Values from experiment

| compound | superconducting temperature [K], lab-measured |
|---|---|
| Nb0.70Zr0.10Ti0.20N0.89 (Fm-3m, B1 (NaCl), onset; metal ratio nominal, N and C contents analysed) | 16.2 |
| La1.85Sr0.15CuO4 | 40 |
| SN (polymeric (SN)x, approximate, fibrous crystals, varies with crystal quality) | 0.3 |
| Nb (film, 13 nm thick film on sapphire) | 7.2 |
| La2.4Y0.6S4 (I-43d, Th3P4 type) | 4.77 |
| W (bcc) | 0.015 |
| NbN (film, cubic, grown on MgO (100) at 600 °C) | 16.4 |
| Hf0.875Re0.125 (Im-3m, A2) | 1.7 |
| Nb (Im-3m, A2) | 9.22 |
| La1.7Sr0.3CuO4 (ceramic, K2NiF4 type, resistive midpoint, oxygen content not fixed) | 5.7 |
| Hg (solid, separated isotopes, mean mass number 199.7) | 4.18 |
| V2Ga5 (tetragonal) | 3.55 |
| LaPtGe (tI12) | 3.53 |
| La1.6Sr0.2Gd0.2CuO4 (tetragonal, resistive midpoint) | 18 |
| Tl2Ba2CuO6 (tetragonal, maximum reported Tc) | 90 |
| Sc5Rh4Si10 (P4/mbm, Sc5Co4Si10 type) | 8.5 |
| YBa2Cu3O7 (approximate maximum, composition given as YBa2Cu3O7-delta) | 90 |
| NbSe2 (2H) | 7.4 |
| Gd0.2PbMo6S8 (Chevrel) | 14.3 |
| Pd0.55Cu0.45H0.7 (hydrogen introduced by ion implantation) | 16.6 |
| La1.7Eu0.1Sr0.2CuO4 (onset, oxygen content 4-y) | 33 |
| La1.75Sr0.25CuO4 (polycrystal, approximate) | 16 |
| YBa2Cu3O6.95 (orthorhombic) | 93 |
| Nb0.929Ga0.071 (polycrystal, Nb-base solid solution, cold-drawn wire, 5.4 wt.% Ga) | 7 |